Measured properties

Measurements on SmS (semiconducting, to metallic intermediate-valence (golden) phase) yield a transition pressure of 6.5 kbar. Measurements on Ce (polycrystal, α, to α' phase, 298 K) yield a transition pressure of 51 kbar.